Measured properties

Researchers measured Mg1.2Fe0.8SiO4 (Pnma, at 589 nm, olivine, greatest principal value) and found that its refractive index is 1.753.
When SiO2 (amorphous, at 589 nm, Type II, flame-fused quartz) is measured, the refractive index is 1.4586.
Researchers measured NiO (at 589 nm, bunsenite) and found that its refractive index is 2.23.
When Ru (at 729 nm, along c) is measured, the refractive index is 4.42.
When SeO2 (at 589 nm) is measured, the refractive index is 1.76.
When SiC (at 1064.2 nm, hexagonal, along c, 298 K) is measured, the refractive index is 2.6225.
When ZnSe (polycrystal, at 600 nm, CVD) is measured, the refractive index is 2.61.
When KAl3Si3O10(OH)2 (at 589 nm, muscovite, greatest principal value) is measured, the refractive index is 1.593.
Researchers measured NaAlSiO4 (at 589 nm, biaxial form, least principal value) and found that its refractive index is 1.509.
Researchers measured FeSiO3 (P21/c, at 589 nm, clinoferrosilite, middle principal value) and found that its refractive index is 1.767.
When CaMgSi2O6 (C2/c, at 486.1 nm, diopside, natural crystal from Ala, not iron-free, least principal value) is measured, the refractive index is 1.678.
When NaPO3 (at 589 nm, middle principal value) is measured, the refractive index is 1.51.
Researchers measured Al2O3 (at 589 nm, mixed cation coordination 4 and 6, mean if anisotropic) and found that its refractive index is 1.696.
When MgF2 (at 488 nm, along c) is measured, the refractive index is 1.394.
When Na2CaFe5Al2Si6O22(OH)2 (at 589 nm, mboziite, monoclinic amphibole, natural mineral, middle principal value) is measured, the refractive index is 1.713.
When MgSiO3 (at 589 nm, least principal value) is measured, the refractive index is 1.6484.
Researchers measured Na2SO4(H2O)10 (at 589 nm, mirabilite, middle principal value) and found that its refractive index is 1.396.
When SiO2 (amorphous, fused silica, nominal over transparency range) is measured, the refractive index is 1.46.
Researchers measured Ga2O3 (C2/m, at 310 nm, β, approximate, anisotropy very small) and found that its refractive index is 2.1.
When Ca4B8O15Cl2(H2O)22 (at 589 nm, hydrochlorborite, least principal value) is measured, the refractive index is 1.5008.
Researchers measured Al4(SO4)6(H2O)27 (at 589 nm, meta-alunogen, least principal value) and found that its refractive index is 1.469.
When As39S32Se29 (amorphous, film, at 632.8 nm, unexposed film) is measured, the refractive index is 2.722.
When (NH4)3ZrF7 (at 589 nm, cubic) is measured, the refractive index is 1.433.
When Fe4(AsO4)3(SO4)(OH)(H2O)15 (at 589 nm, zykaite, least principal value) is measured, the refractive index is 1.632.